Ti3Ir is a metallic conductor, and has no bandgap.

Bi6Fe2Ti3O18 is a semiconductor. Its bandgap is 2.5 eV.

Ti3GeC2 is a metal, with no bandgap.

The bandgap in Na2Ti6O13 amounts to around 3.5 eV.